Measured properties

formula	quadrupole splitting (experimental) [mm/s]
Fe3(PO4)2(H2O)8 (vivianite, Fe2+ at M1; third natural sample, partly oxidised, for Fe, 298 K)	2.4
CaFe3Si2O8(OH) (ilvaite, averaged Fe(II,III) on A site, for Fe, 610 K)	1.2